Measured properties

## BeS (for Be-S)
Measured results
bond length: 2.1 Å

## V3O5 (V-V distance across shared octahedron faces, for V-V)
Measured results
bond length: 2.74 Å

## CdI2 (for Cd-I)
Measured results
bond length: 2.99 Å

## CaAl2Si2O7(OH)2(H2O) (Cmcm, lawsonite, mean, six-coordinated site, for Ca-O)
Measured results
bond length: 2.421 Å

## H2O (ice I, for O-H)
Measured results
bond length: 1.01 Å

## YC2 (tetragonal bicarbide, for C-C)
Measured results
bond length: 1.27 Å

## Th6Mn23 (Fm-3m, Th6Mn23 type, for Th-Th)
Measured results
bond length: 3.59 Å

## Ca (for Ca-Ca)
Measured results
bond length: 3.9 Å

## KPt(NH3)Cl3(H2O) (Cl trans to N, for Pt-Cl)
Measured results
bond length: 2.321 Å

## Se(SCN)2 (Pnma, orthorhombic, for C-N)
Measured results
bond length: 1.17 Å

## VO2 (P42/mnm, tetragonal rutile, metal-metal distance along rutile chain, for V-V)
Measured results
bond length: 2.85 Å

## K8Nb7P7O39 (P-1, shortest at Nb4 site, average structure of modulated phase, for Nb-O, 293 K)
Measured results
bond length: 1.733 Å

## FeS (P4/nmm, powder, mackinawite, for Fe-S)
Measured results
bond length: 2.255 Å

## WTe2 (Pmn21, orthorhombic, within zigzag metal chain, for W-W)
Measured results
bond length: 2.86 Å

## MoOCl3 (terminal Cl, for Mo-Cl)
Measured results
bond length: 2.28 Å

## Cs4O (Pna21, mean, Cs coordinated by one O, for Cs-O)
Measured results
bond length: 2.7 Å